composition	reflectance (experimental) [%]
Sb2S2O (at 546 nm, kermesite, along b)	30
Cu (film, at 1500 nm, freshly evaporated)	98
PdNiAs (at 540 nm, majakite)	53
FeS2 (marcasite, in air, upper value of bireflectance)	53
Au (film, at 1060 nm, evaporated film, 298 K)	98
Fe (Im-3m, at 580 nm, bcc, native iron mineral, polished section)	58
V2TiO5 (at 546 nm, berdesinskiite, higher value of bireflectance pair)	20
Bi (at 400 nm, native bismuth, unpolarised, mean of many mineral grains)	51
Ag2FeSnS4 (I-42m, at 580 nm, hocartite, R1 polarisation; natural, some Zn on Fe site)	24
Ag (at 546 nm, native silver)	94
KCl (at 250 nm, mainly polished surfaces, 298 K)	5
Ag (at 263 nm)	20
TiFe2O4 (Fd-3m, at 589 nm, ulvospinel)	16
Fe2O3 (maghemite (γ), visible light)	25
FeS2 (Pa-3, at 1000 nm, pyrite, in air, mean of natural samples)	47
CuAgSe (at 400 nm, eucairite, R2, polished section)	35
Ag3Mn2Pb4Sb7As4S24 (P21/c, at 586.6 nm, oyonite, Rmin of bireflectant section)	32
AuAgTe4 (P2/c, at 540 nm, sylvanite, in air, maximum reflectance Rg, greatest principal value)	57
Al (at 400 nm)	91
Cd (at 2000 nm)	87
FeS (P4/nmm, at 640 nm, mackinawite, R1, lower polarised value, natural mineral, minor Ni)	23
Nb (at 506 nm)	51
NaCl (at 63000 nm, rock salt, residual-ray band)	64
Rh (at 4000 nm)	93